Researchers measured K4MnCl6 (at 589 nm) and found that its refractive index is 1.59.

When Na2S2O6(H2O)2 (yellow light, least principal value) is measured, the refractive index is 1.482.